Values from experiment

- LuCl3 (γ, 298 K): formation enthalpy (measured) -227.9 kcal/mol
- Gd2O3 (B form, 298 K): formation enthalpy (measured) -433.9 kcal/mol
- Ag2SO3 (298 K): formation enthalpy (measured) -117.3 kcal/mol
- Mg2Sn (298 K): formation enthalpy (measured) -19.25 kcal/mol
- NaF (Fm-3m, NaCl structure, 298 K): formation enthalpy (measured) -136.3 kcal/mol
- MoO2 (298 K): formation enthalpy (measured) -140.4 kcal/mol
- Co(OH)2 (β, 298 K): formation enthalpy (measured) -129.4 kcal/mol
- Cr2O3(H2O) (298 K): formation enthalpy (measured) -360 kcal/mol
- NbCr2 (298 K): formation enthalpy (measured) -5 kcal/mol
- CaH2 (orthorhombic): formation enthalpy (measured) -46.6 kcal/mol
- Na2FeO4: formation enthalpy (measured) -251 kcal/mol
- PtS (PdO type, 298 K): formation enthalpy (measured) -19.86 kcal/mol
- MnCl2: formation enthalpy (measured) -112.6 kcal/mol
- Zr5Si3 (P63/mcm, Mn5Si3 type, 298 K): formation enthalpy (measured) -138 kcal/mol
- GeO2 (amorphous): formation enthalpy (measured) -129.08 kcal/mol
- NaBO3(H2O)4 (298 K): formation enthalpy (measured) -504.8 kcal/mol
- CuONC (cuprous fulminate, 298 K): formation enthalpy (measured) 26.3 kcal/mol
- Mn5N2 (298 K): formation enthalpy (measured) -48.2 kcal/mol
- MoC (298 K): formation enthalpy (measured) -2 kcal/mol
- Rb2CO3 (298 K): formation enthalpy (measured) -269.6 kcal/mol
- NaClO3: formation enthalpy (measured) -82.34 kcal/mol
- Rb2O3 (298 K): formation enthalpy (measured) -116.7 kcal/mol
- BaO2(H2O) (298 K): formation enthalpy (measured) -222.3 kcal/mol
- Al2O3(H2O)3 (gibbsite, 298 K): formation enthalpy (measured) -613.7 kcal/mol
- NaBH4 (298.15 K): formation enthalpy (measured) -45 kcal/mol
- ZrC (298 K): formation enthalpy (measured) -44.4 kcal/mol
- PrO1.72 (298 K): formation enthalpy (measured) -224.6 kcal/mol
- AuSe (α, 298 K): formation enthalpy (measured) -1.9 kcal/mol
- NH4Cl (solid): formation enthalpy (measured) -76.8 kcal/mol
- Pr2O3 (298 K): formation enthalpy (measured) -412 kcal/mol
- VI2 (298 K): formation enthalpy (measured) -63 kcal/mol
- Ni2Si (298 K): formation enthalpy (measured) -33.5 kcal/mol